Measurements on SiC (P63mc, film, 4H, donor, hexagonal site, for N) yield a defect level below the conduction band of 59 meV. Measurements on Ge (acceptor, Au- level, for Au, 20 to 300 K) yield a defect level below the conduction band of 200 meV. By experiment, one obtains for Ga2O3 (film, 1.8e+17 carriers per cm³, β, donor, thermal activation energy, falls with doping, for Si) a defect level below the conduction band of 31.2 meV. By experiment, one obtains for SiC (film, 4H, donor, cubic site, extrapolated to zero doping, for N) a defect level below the conduction band of 123.7 meV.